composition & method & density [g/cm³] \\
\hline
P4O10 (hexagonal) & experiment & 2.3 \\
Ba8Ge43 (X-ray density from lattice parameters) & experiment & 5.8 \\
K2Zn(SO4)2(H2O)6 (293 K) & experiment & 2.2 \\
SiC (β, face-centered cubic) & experiment & 3.2 \\
NbC (directly measured density) & experiment & 7.8 \\
(NH4)2PdCl4 (tetragonal) & experiment & 2.1 \\
GeO2 (amorphous) & experiment & 3.6 \\
KAlSi3O8 (P-1, microcline, from X-ray cell) & experiment & 2.6 \\
NdB4 & experiment & 5.8 \\
RhSb2 (bracketed value, consistent with X-ray cell) & experiment & 8.9 \\
Ce2S3 (γ) & experiment & 5.2 \\
K2GaSb2 (orthorhombic, calculated from X-ray cell) & experiment & 3.6 \\